Laboratory data

Q: What Schottky barrier for electrons has been measured for CdS (n-type, chemically prepared surface, with Au, 300 K)?
A: 0.68 eV.

Task: give the experimental result for SrBi2Ta2O9 (with Pt).
Answer: Schottky barrier for electrons 0.83 eV

Q: What Schottky barrier for electrons has been measured for Si ((100) face, n-type, with Pt2Si)?
A: 0.78 eV.

Task: give the experimental result for AlAs (n-type, highest reported value, with Pd, 300 K).
Answer: Schottky barrier for electrons 1 eV

Task: give the experimental result for GaAs ((100) face, n-type, clean surface, with Mn).
Answer: Schottky barrier for electrons 0.89 eV

Task: give the experimental result for GaAs ((100) face, n-type, 1-2e17 cm-3, before annealing, with Pt).
Answer: Schottky barrier for electrons 0.65 eV

Q: What Schottky barrier for electrons has been measured for Si (with Ni, 300 K)?
A: 0.61 eV.

Task: give the experimental result for ZnS (with Ag, 300 K).
Answer: Schottky barrier for electrons 1.65 eV

Task: give the experimental result for Si (n-type, from temperature variation of saturation current, with Cu).
Answer: Schottky barrier for electrons 0.668 eV

Q: What Schottky barrier for electrons has been measured for GaN (film, n-type, approximate value, with Pd)?
A: 0.9 eV.

Task: give the experimental result for Si (n-type, evaporated or deposited metal film contact, with Ag).
Answer: Schottky barrier for electrons 0.67 eV

Q: What Schottky barrier for electrons has been measured for SiC (P63mc, (0001) face, 4H, Si face, zero-field barrier, with Ti)?
A: 0.8 eV.

Q: What Schottky barrier for electrons has been measured for Al0.15Ga0.85N (film, 1e+17 carriers per cm³, with Ni)?
A: 1.26 eV.

Task: give the experimental result for SiC (P63mc, (000-1) face, 6H, n-type, C-face, contact annealed at 600 C, with Al).
Answer: Schottky barrier for electrons 1.66 eV

Q: What Schottky barrier for electrons has been measured for GaAs (n-type, without image-force lowering, with W)?
A: 0.77 eV.

Q: What Schottky barrier for electrons has been measured for In0.1Ga0.9N (film, 6e+17 carriers per cm³, n-type, contact annealed at 400 C, with Ir)?
A: 0.84 eV.